Values from experiment

LaNi5H6 (β, for H, 230 to 320 K) by measurement -> activation energy of diffusion 248 meV
Ti2NiH2 (for H) by measurement -> activation energy of diffusion 345 meV
Ti0.8Zr0.2CrMnH3 (for H) by measurement -> activation energy of diffusion 220 meV
Nb (Im-3m, bcc, above 270 K, for H) by measurement -> activation energy of diffusion 106 meV
KC24 (stage-2 graphite intercalation compound, in-plane diffusion in molten alkali layer, for K, in the basal plane) by measurement -> activation energy of diffusion 126 meV